In the laboratory, MgO (ceramic, 298 K) shows a thermal conductivity of 0.419 W/(cm K).

According to lab measurements, Cd (in the basal plane, 373.2 K) has a thermal conductivity of 1.02 W/(cm K).

According to lab measurements, W (bcc, 2000 K) has a thermal conductivity of 1 W/(cm K).

According to lab measurements, Rh (4.2 K) has a thermal conductivity of 2.7 W/(cm K).